According to lab measurements, Bi2Sr2CaCu2O8 (along a, 250 K) has a resistivity of 260 μΩ cm. In the laboratory, Cd (hexagonal) shows a resistivity of 7.7 μΩ cm. According to lab measurements, Au0.829Pd0.171 (90 wt% Au, 300 K) has a resistivity of 8.2 μΩ cm. According to lab measurements, Ti2GeC (film, epitaxial film, RRR 8.6, in the basal plane, 298 K) has a resistivity of 27 μΩ cm. According to lab measurements, Au0.0870Pd0.9130 (400 K) has a resistivity of 20 μΩ cm. According to lab measurements, Ta (polycrystal, 99.9% pure wire, vacuum annealed at 1000 C, 273 K) has a resistivity of 12 μΩ cm. In the laboratory, Mg2Cu (alloy with 43.3 wt% Mg, 298 K) shows a resistivity of 12 μΩ cm. According to lab measurements, Ni (99.8% purity) has a resistivity of 8 μΩ cm. According to lab measurements, Zr (293 K) has a resistivity of 45 μΩ cm. According to lab measurements, Ta0.904Mo0.096 (polycrystal, powder metallurgy wire, annealed at 2600 C) has a resistivity of 20 μΩ cm. According to lab measurements, Y has a resistivity of 60 μΩ cm. In the laboratory, Zn (residual resistivity subtracted, 200 K) shows a resistivity of 3.8 μΩ cm. According to lab measurements, Ag0.497Pd0.503 (nominal composition, converted from wt%) has a resistivity of 32 μΩ cm. According to lab measurements, Zn (trace Fe, 90 K) has a resistivity of 1.6 μΩ cm. In the laboratory, V (273 K) shows a resistivity of 18 μΩ cm. According to lab measurements, Cu (residual resistance ratio 200, 400 K) has a resistivity of 2.3 μΩ cm. In the laboratory, TaB2 (293 K) shows a resistivity of 37 μΩ cm. In the laboratory, Th (residual resistivity subtracted, 80 K) shows a resistivity of 3.3 μΩ cm. According to lab measurements, Ru (wrought metal) has a resistivity of 6.8 μΩ cm. In the laboratory, Pd (electrical conductivity, 293 K) shows a resistivity of 9.8 μΩ cm. According to lab measurements, Li (150 K) has a resistivity of 3.7 μΩ cm. According to lab measurements, Nb2N (hexagonal) has a resistivity of 142 μΩ cm. In the laboratory, TiN0.765 (298 K) shows a resistivity of 51 μΩ cm. According to lab measurements, Pt0.910W0.090 (polycrystal, 8.5 wt% W, solid solution alloy wire) has a resistivity of 60 μΩ cm. According to lab measurements, Cu (900 K) has a resistivity of 5.5 μΩ cm. In the laboratory, Al (77 K) shows a resistivity of 0.3 μΩ cm. In the laboratory, V2AlC (211 MAX phase, 300 K) shows a resistivity of 25 μΩ cm. According to lab measurements, Pt0.899Ir0.101 (293 K) has a resistivity of 24 μΩ cm. According to lab measurements, Al (298 K) has a resistivity of 2.8 μΩ cm. According to lab measurements, Mo (polycrystal, 500 K) has a resistivity of 11 μΩ cm. In the laboratory, NbSi2 (film, annealed) shows a resistivity of 50 μΩ cm. According to lab measurements, Ni0.78Cr0.22 (annealed, 80 wt% Ni 20 wt% Cr) has a resistivity of 107 μΩ cm.